composition, source, melting point [°C]
CaB4O7 (congruent), experimental, 986